Measured properties

Measurements on TiO2 (I41/amd, anatase) yield a band gap of 3.4 eV. Measurements on AgGaS2 (I-42d, direct, absorption, 300 K) yield a band gap of 2.7 eV. Measurements on Bi2S3 (n-type) yield a band gap of 1.3 eV. By experiment, one obtains for LiGaS2 a band gap of 4.2 eV. By experiment, one obtains for Ce2S3 a band gap of 2.0 eV. By experiment, one obtains for TiO2 (I41/amd, anatase) a band gap of 3.2 eV. By experiment, one obtains for InSb (zincblende, direct, 0 K) a band gap of 0.2 eV. Measurements on Ga2O3 (approximate value) yield a band gap of 4.7 eV.